Experiments find that Al2SiO5 (at 589 nm, kyanite, least principal value) has a refractive index of 1.713.
Experiment gives CuSO4(H2O)5 (visible light, least principal value) a refractive index of 1.531.
Experiments find that Ca4MgB12As2O28(H2O)18 (P21/c, at 589 nm, teruggite, least principal value) has a refractive index of 1.526.
Experiments find that Ca3Al2O6(CaCO3)3(H2O)29 (at 589 nm, calcium aluminate tricarbonate hydrate, dried over Mg(ClO4)2, partly dehydrated from 32 H2O, least principal value) has a refractive index of 1.456.
Experiments find that NaYCO3F2 (at 589 nm, greatest principal value) has a refractive index of 1.622.
Experiment gives Zn(N(CN)2)2 (at 589 nm, greatest principal value) a refractive index of 1.702.
Experiments find that MgB3O3(OH)5(H2O)5 (kurnakovite, least principal value) has a refractive index of 1.488.
Experiments find that ZrO2 (at 589 nm, monoclinic, least principal value) has a refractive index of 2.13.